Measured properties

- MnP (orthorhombic): unit cell (lab-measured) a = 5.92 Å, b = 5.26 Å, c = 3.17 Å
- ZnTe (F-43m, B3): unit cell (lab-measured) a = 6.08 Å
- CsCl (300 K): unit cell (lab-measured) a = 4.1 Å
- Mn2O3 (γ, tetragonal spinel, pseudocubic spinel cell, 298 K): unit cell (lab-measured) a = 8.1 Å, c = 9.4 Å
- Zr7Ni10 (oC68, stoichiometric): unit cell (lab-measured) a = 12.39 Å, b = 9.16 Å, c = 9.21 Å
- LiAlSi2O6 (high-quartz type): unit cell (lab-measured) a = 5.21 Å, c = 5.46 Å
- HgI2: unit cell (lab-measured) a = 4.36 Å, c = 12.34 Å
- Cu2.6GeCo4Sn12S32 (cubic): unit cell (lab-measured) a = 10.16 Å